In the laboratory, Na (Im-3m, bcc, for Au, 273 to 350 K) shows an activation energy of diffusion of 2.2 kcal/mol.
According to lab measurements, Mo (polycrystal, for U, 1773 to 2273 K) has an activation energy of diffusion of 76.4 kcal/mol.